{"formula": "Cu3AsS4 (298 K)", "source": "experimental", "heat capacity [J/(mol K)]": 201}
{"formula": "Co (P63/mmc, hcp)", "source": "experimental", "heat capacity [J/(mol K)]": 25.9}
{"formula": "Mg3Al2Si3O12 (pyrope (garnet))", "source": "experimental", "heat capacity [J/(mol K)]": 328}
{"formula": "BaI2 (298 K)", "source": "experimental", "heat capacity [J/(mol K)]": 77}
{"formula": "V (Im-3m, bcc)", "source": "experimental", "heat capacity [J/(mol K)]": 25}
{"formula": "CoO", "source": "experimental", "heat capacity [J/(mol K)]": 52.6}
{"formula": "AsS (realgar (β), 298 K)", "source": "experimental", "heat capacity [J/(mol K)]": 47.02}
{"formula": "Ag (historical 1819 measurement)", "source": "experimental", "heat capacity [J/(mol K)]": 25.1}
{"formula": "Au (mean over 0 to 100 C, 273 to 373 K)", "source": "experimental", "heat capacity [J/(mol K)]": 25.7}
{"formula": "NiSb (P63/mmc, B8, 298 K)", "source": "experimental", "heat capacity [J/(mol K)]": 49.7}
{"formula": "FeCl3 (298 K)", "source": "experimental", "heat capacity [J/(mol K)]": 96.7}
{"formula": "W (mean over range, 273 to 373 K)", "source": "experimental", "heat capacity [J/(mol K)]": 23.9}
{"formula": "PbS (galena, mean over 0-100 C, 273 to 373 K)", "source": "experimental", "heat capacity [J/(mol K)]": 50}
{"formula": "Fe (solid)", "source": "experimental", "heat capacity [J/(mol K)]": 25.1}
{"formula": "CsCl (Pm-3m, CsCl structure, 299 K)", "source": "experimental", "heat capacity [J/(mol K)]": 52.46}
{"formula": "Cu (room temperature or 0-100 C mean)", "source": "experimental", "heat capacity [J/(mol K)]": 24.5}
{"formula": "P", "source": "experimental", "heat capacity [J/(mol K)]": 23.2}
{"formula": "Li (Im-3m, bcc (A2), 298 K)", "source": "experimental", "heat capacity [J/(mol K)]": 23.64}
{"formula": "Fe (99.12% purity, 293 K)", "source": "experimental", "heat capacity [J/(mol K)]": 26}
{"formula": "Pt (typical value, moderate temperatures)", "source": "experimental", "heat capacity [J/(mol K)]": 24}
{"formula": "Al (273 K)", "source": "experimental", "heat capacity [J/(mol K)]": 23.77}
{"formula": "Lu (P63/mmc, hcp, 298 K)", "source": "experimental", "heat capacity [J/(mol K)]": 26.79}
{"formula": "Mg (listed as c_v, 293 K)", "source": "experimental", "heat capacity [J/(mol K)]": 24.8}
{"formula": "K", "source": "experimental", "heat capacity [J/(mol K)]": 29.4}